Experimental results

- Li2Ge7O15 (paraelectric orthorhombic): unit cell (experimental) a = 7.41 Å, b = 16.7 Å, c = 9.61 Å
- YB66 (cF1608): unit cell (experimental) a = 23.44 Å
- Ti0.291Fe0.709 (P63/mmc, C14 (MgZn2 type), 298 K): unit cell (experimental) a = 4.78 Å, c = 7.81 Å
- Tl0.7Bi0.3Sr2CuO5 (P4/mmm, ceramic, tetragonal, quenched from 850 C, oxygen content 5±δ): unit cell (experimental) a = 3.74 Å, c = 9.04 Å
- MgBr2 (hexagonal): unit cell (experimental) a = 3.82 Å, c = 6.2 Å
- Li5AlO4 (β): unit cell (experimental) c = 4.63 Å
- PbSO4 (barite): unit cell (experimental) a = 8.48 Å, b = 5.4 Å, c = 6.96 Å
- FeSi2 (film, γ): unit cell (experimental) a = 5.39 Å
- Gd0.33TaO3 (orthorhombic perovskite): unit cell (experimental) a = 3.87 Å, b = 3.89 Å, c = 7.73 Å
- Am2Zr2O7 (Fd-3m, pyrochlore): unit cell (experimental) a = 10.56 Å
- La0.75Na0.25MnO3 (polycrystal, rhombohedral, 298 K): unit cell (experimental) a = 5.49 Å, c = 13.33 Å
- Na7.6(HCO3)1.2(CO3)0.2(H2O)2Al6Si6O24 (P63, cancrinite type): unit cell (experimental) a = 12.72 Å, c = 5.18 Å
- Cr2N (P63/mmc, Fe2N type): unit cell (experimental) a = 2.74 Å, c = 4.45 Å
- Ru2Th: unit cell (experimental) a = 7.65 Å
- Bi3TiNbO9 (Aurivillius n=2): unit cell (experimental) a = 5.44 Å, b = 5.39 Å
- U (α, 298 K): unit cell (experimental) a = 2.85 Å, b = 5.87 Å, c = 4.96 Å
- NbS2Cl2 (NbS2Cl2 type, monoclinic, F2/m setting, Z = 8): unit cell (experimental) a = 12.56 Å
- Th2N2Te (I4/mmm, U2N2Sb type): unit cell (experimental) a = 4.09 Å, c = 13.01 Å
- Li3V2(PO4)3 (monoclinic, P21/n setting): unit cell (experimental) a = 8.61 Å, b = 12.04 Å, c = 8.6 Å
- Mg2Al(OH)6(CO3)0.5(H2O)1.5 (R-3m, hydrotalcite): unit cell (experimental) a = 3.05 Å, c = 22.77 Å
- Mg6Fe2(OH)16CO3(H2O)4 (sjögrenite, hexagonal): unit cell (experimental) a = 6.2 Å, c = 15.57 Å
- PtZn (P4/mmm, ξ, L1_0): unit cell (experimental) a = 4.05 Å, c = 3.51 Å
- CoSb (NiAs type): unit cell (experimental) a = 3.87 Å, c = 5.2 Å
- Ba2Fe2O5 (cubic): unit cell (experimental) a = 8.07 Å
- Ca3(PO4)2 (R-3m, powder, γ (tuite structure), synthetic, made at 14 GPa): unit cell (experimental) a = 5.26 Å, c = 18.7 Å
- U(UO2)3(PO4)2(OH)6(H2O)2 (metavanmeersscheite): unit cell (experimental) a = 34.18 Å, b = 33.88 Å, c = 14.07 Å
- ErOOH (monoclinic): unit cell (experimental) a = 5.94 Å, c = 4.3 Å
- MnO2 (δ (vernadite), hexagonal cell): unit cell (experimental) a = 2.86 Å, c = 4.7 Å
- Mg (P63/mmc, hcp, 293 K): unit cell (experimental) a = 3.21 Å, c = 5.21 Å
- Ta4AlC3 (β, 413 MAX phase): unit cell (experimental) a = 3.09 Å, c = 23.71 Å
- CaNd2Si2O8: unit cell (experimental) a = 10.91 Å, c = 8.87 Å
- OsAsTe (arsenopyrite type, 298 K): unit cell (experimental) a = 6.36 Å